Measured properties

As measured, Si (Fd-3m, diamond cubic, 298 K) is found to have a linear thermal expansion coefficient of 2.5 10⁻⁶/K.